Measured properties

As measured, CuSO4(H2O)5 (at 589 nm, triclinic, greatest principal value, 298 K) is found to have a refractive index of 1.543.
As measured, Ca1.935Fe0.94Na0.005K0.005Mn0.005Mg0.01Al2.135Ti0.005Si2.985O12(OH) (at 589 nm, epidote, natural, least principal value) is found to have a refractive index of 1.734.